## Nb (sublimation energy)
Lab-measured results
cohesive energy: 7.5 eV per atom

## BeF2
Lab-measured results
cohesive energy: 5.2 eV per atom

## As2Te3
Lab-measured results
cohesive energy: 2.6 eV per atom

## Fe2O3 (hexagonal, 0 K)
Lab-measured results
cohesive energy: 4.9 eV per atom

## Hf (0 K)
Lab-measured results
cohesive energy: 6.3 eV per atom

## Sn (α (grey tin))
Lab-measured results
cohesive energy: 3.1 eV per atom

## I (enthalpy of atomization)
Lab-measured results
cohesive energy: 1.1 eV per atom

## TaC (cubic, atomization energy from thermochemical data at 298 K, 298 K)
Lab-measured results
cohesive energy: 8.5 eV per atom

## InCl
Lab-measured results
cohesive energy: 3 eV per atom

## C (heat of sublimation at 298 K, 298 K)
Lab-measured results
cohesive energy: 7.4 eV per atom

## CsBr
Lab-measured results
cohesive energy: 3 eV per atom

## I (tabulated as atomization energy of the element)
Lab-measured results
cohesive energy: 1.1 eV per atom